Measured properties

Experiments find that La3Ga5SiO14 (P321, langasite, average of several earlier measurements, along a) has a static permittivity of 19.04.
Experiment gives SiO2 (approximate value) a static permittivity of 3.9.
Experiment gives KAlSi3O8 (microcline) a static permittivity of 6.9.
Experiment gives MgO (ceramic, at 1 MHz, 298 K) a static permittivity of 8.9.